{"formula": "Al (Poisson's ratio taken as 0.33)", "source": "measured", "Young's modulus [GPa]": 74}
{"formula": "Al2O3 (R-3c, ceramic, corundum, 0% porosity, 298 K)", "source": "measured", "Young's modulus [GPa]": 391}
{"formula": "KNbTeO6 (ceramic, 298 K)", "source": "measured", "Young's modulus [GPa]": 196}
{"formula": "WC (fiber or wire)", "source": "measured", "Young's modulus [GPa]": 717}
{"formula": "Al4.68Si1.32O9.66 (Pbam, ceramic, mullite, 0.6% porosity)", "source": "measured", "Young's modulus [GPa]": 222.5}
{"formula": "Al (773 K)", "source": "measured", "Young's modulus [GPa]": 49.9}
{"formula": "Fe18.5Ni78.5Cr3 (polycrystal)", "source": "measured", "Young's modulus [GPa]": 200}
{"formula": "Fe2B (298 K)", "source": "measured", "Young's modulus [GPa]": 284}
{"formula": "Si3N4 (ceramic, hot-pressed)", "source": "measured", "Young's modulus [GPa]": 304}
{"formula": "Cu (film, electroplated 500 nm film, aged in air, annealed 150 C then 250 C, after CMP)", "source": "measured", "Young's modulus [GPa]": 139.15}
{"formula": "Cu (polycrystal, cold-rolled, textured, along rolling direction)", "source": "measured", "Young's modulus [GPa]": 139}
{"formula": "WSi2 (ceramic, 1366 K)", "source": "measured", "Young's modulus [GPa]": 250}
{"formula": "Fe (polycrystal, soft, 293 K)", "source": "measured", "Young's modulus [GPa]": 212}
{"formula": "Fe (electrolytic iron)", "source": "measured", "Young's modulus [GPa]": 211}
{"formula": "Al3Fe", "source": "measured", "Young's modulus [GPa]": 136}
{"formula": "Cd (P63/mmc, hcp (A3))", "source": "measured", "Young's modulus [GPa]": 62.27}
{"formula": "Cr (extracted whisker, about 1 wt% impurities, along [112], 298 K)", "source": "measured", "Young's modulus [GPa]": 276}
{"formula": "CrN (film, fcc, reactively magnetron sputtered film)", "source": "measured", "Young's modulus [GPa]": 246.5}
{"formula": "C (amorphous, film, diamond-like carbon, sputtered at 500 C, 400 W, on Al)", "source": "measured", "Young's modulus [GPa]": 100.6}
{"formula": "H2O (ice, average value)", "source": "measured", "Young's modulus [GPa]": 8.96}
{"formula": "AlN (ceramic, commercial substrate)", "source": "measured", "Young's modulus [GPa]": 310}
{"formula": "Er", "source": "measured", "Young's modulus [GPa]": 70}
{"formula": "MgAl2O4 (ceramic)", "source": "measured", "Young's modulus [GPa]": 290}
{"formula": "SiC (ceramic, sintered, then hot isostatically pressed, 293 K)", "source": "measured", "Young's modulus [GPa]": 450}
{"formula": "Mo (wire)", "source": "measured", "Young's modulus [GPa]": 324}
{"formula": "Cd (polycrystal, cast, 291 K)", "source": "measured", "Young's modulus [GPa]": 49.9}
{"formula": "NiCo (fcc)", "source": "measured", "Young's modulus [GPa]": 183.4}
{"formula": "SiC (β)", "source": "measured", "Young's modulus [GPa]": 460}
{"formula": "MoSi2 (ceramic, 0-10% porosity)", "source": "measured", "Young's modulus [GPa]": 407}
{"formula": "Ni (cold drawn)", "source": "measured", "Young's modulus [GPa]": 214}
{"formula": "Au (298 K)", "source": "measured", "Young's modulus [GPa]": 81}
{"formula": "Ir (298 K)", "source": "measured", "Young's modulus [GPa]": 529.56}